Measured properties

## Ba2Mn8O16 (hollandite)
Measured results
density: 4.9 g/cm³

## CaHPO4(H2O)2 (monoclinic, 289.65 K)
Measured results
density: 2.306 g/cm³

## N2 (solid, 30 K)
Measured results
density: 1.03 g/cm³

## Zn (polycrystal, pure, soft, cast, 296 K)
Measured results
density: 7.144 g/cm³

## La2.16Er1.84Ge3S12 (trigonal, calculated from X-ray cell)
Measured results
density: 4.788 g/cm³

## SiC (whisker)
Measured results
density: 3.21 g/cm³

## BN (powder, hexagonal, true density)
Measured results
density: 2.27 g/cm³

## CoAsS (cobaltite)
Measured results
density: 6.2 g/cm³

## Ca (293 K)
Measured results
density: 1.58 g/cm³

## Er (given as specific gravity, 293 K)
Measured results
density: 9.066 g/cm³

## (NH4)2PdCl4 (P4/mmm, tetragonal)
Measured results
density: 2.1 g/cm³

## YBiTe3 (R-3m, Bi2Te2S type, directly measured density)
Measured results
density: 6.78 g/cm³

## Rb4Ge4S10 (monoclinic, calculated from lattice parameters)
Measured results
density: 3.11 g/cm³

## Na2Mg(SO4)2(H2O)4 (P21/c, blödite, calculated from X-ray cell)
Measured results
density: 2.218 g/cm³

## Gd2SiO5 (P21/c, lightly Ce-doped (below 1 mol%))
Measured results
density: 6.71 g/cm³

## Fe3O4 (magnetite, cubic)
Measured results
density: 5.17 g/cm³

## Ag2Hg3 (Im-3m, moschellandsbergite (γ-phase silver amalgam), cubic, calculated from X-ray cell)
Measured results
density: 13.5 g/cm³

## Na7.13Ag0.87Ge4Se10 (monoclinic, X-ray density)
Measured results
density: 4.046 g/cm³

## K2MnF6 (P63mc, hexagonal)
Measured results
density: 2.93 g/cm³

## NpI3 (orthorhombic)
Measured results
density: 6.92 g/cm³

## TeO2 (amorphous, film, sputtered in 20:80 O2:Ar, annealed at 200 C)
Measured results
density: 5.6 g/cm³

## ZrB (Fm-3m, NaCl type, from X-rays)
Measured results
density: 6.7 g/cm³

## Mn3Al2(SiO4)3 (spessartine garnet)
Measured results
density: 4.16 g/cm³

## CsCr(SO4)2(H2O)12 (alum)
Measured results
density: 2.043 g/cm³